Measured properties

formula, source, melting point [°C]
"Ni (Fm-3m, fcc, about 99.8% pure, vacuum-melted)", experimental, 1453
K2BaBr4, experimental, 634
Ca2Al2SiO7 (gehlenite), experimental, 1593
K2CrCl4, experimental, 490
ThB6 (congruent), experimental, 2450
MgGa (congruent), experimental, 373
Ca3Bi2, experimental, 928
"U0.8Pu0.2O2 (Fm-3m, fluorite)", experimental, 2810
As2Se3 (approximate), experimental, 360
W2B5 (congruent), experimental, 2365
Co(NO3)2(H2O)6, experimental, 55
"Ge0.6Sn0.4Te (congruent, minimum of liquidus and solidus)", experimental, 700
K2BeF4, experimental, 791
K3Th2F11, experimental, 887
LiLu(SO4)2 (incongruent), experimental, 655
PbI2 (hexagonal), experimental, 400